Experimental results

- Cu0.992In0.008 (polycrystal, for Cu, 1005 to 1145 K): activation energy of diffusion (measured) 200 kJ/mol
- Ag (for S, 873 to 1173 K): activation energy of diffusion (measured) 167.5 kJ/mol
- Ca0.8Na0.2Al1.8Si2.2O8 (plagioclase (bytownite), coupled CaAl-NaSi interdiffusion, at 1 atm, for CaAl-NaSi): activation energy of diffusion (measured) 516 kJ/mol
- MoSi2 (I4/mmm, C11b, for Si, along c): activation energy of diffusion (measured) 225 kJ/mol
- Cu (for Au): activation energy of diffusion (measured) 192 kJ/mol
- Cr0.378Ni0.622 (polycrystal, for Cr, 1223 to 1633 K): activation energy of diffusion (measured) 245.3 kJ/mol
- Fe0.7Ni0.3 (polycrystal, chemical interdiffusion coefficient, for Ni, 1193 to 1573 K): activation energy of diffusion (measured) 251.1 kJ/mol
- CoCrFeMnNi (for Ni): activation energy of diffusion (measured) 317.5 kJ/mol
- FeOOH (goethite, 3He, sample 114, for He): activation energy of diffusion (measured) 178 kJ/mol
- PuO2 (self-diffusion, 18O tracer, for O, 953 to 1300 K): activation energy of diffusion (measured) 176.2 kJ/mol
- Cu0.36Zn0.64 (γ, chemical interdiffusion coefficient, for Zn, 648 to 923 K): activation energy of diffusion (measured) 80.8 kJ/mol
- UO2 (fluorite, single gas atoms at low damage and gas concentration, recommended relation, for Xe): activation energy of diffusion (measured) 375 kJ/mol
- Ni (for Ti, 1400 to 1600 K): activation energy of diffusion (measured) 257 kJ/mol
- Cu0.714Ni0.286 (polycrystal, for Zn, 1143 to 1353 K): activation energy of diffusion (measured) 226.5 kJ/mol
- Cd (hcp, for Cd): activation energy of diffusion (measured) 76.2 kJ/mol
- Ni (self-diffusion, for Ni): activation energy of diffusion (measured) 293 kJ/mol